## Tb (volume-collapse transition to low-symmetry high-pressure structure)
Measured results
transition pressure: 53 GPa

## Si (I41/amd, β-Sn type (Si-II), to Imma structure (Si-XI), 298 K)
Measured results
transition pressure: 13 GPa

## BaFe1.85Cr0.15As2 (I4/mmm, ThCr2Si2 type tetragonal, to collapsed tetragonal, 298 K)
Measured results
transition pressure: 20 GPa

## ZrO2 (P21/c, baddeleyite, to orthorhombic Pbcm, reversible, approximate)
Measured results
transition pressure: 3.5 GPa

## Ce (Fm-3m, collapsed ccp (cF4-Cu type), to monoclinic mC4-Ce)
Measured results
transition pressure: 5.1 GPa

## Br (molecular, to monoatomic phase)
Measured results
transition pressure: 80 GPa

## MgF2 (P42/mnm, rutile, to CaF2 type, coordination 6 to 8)
Measured results
transition pressure: 14 GPa

## VI2 (P-3m1, CdI2 type, insulator to metal (Mott) transition, electronic, 300 K)
Measured results
transition pressure: 44 GPa

## AgNO3 (II-III transition, 273 K)
Measured results
transition pressure: 3.1 GPa

## Sn (I, to phase II, 298 K)
Measured results
transition pressure: 9.4 GPa

## InSb (ZnS type, to NaCl or NiAs type (coordination 4 to 6))
Measured results
transition pressure: 2.1 GPa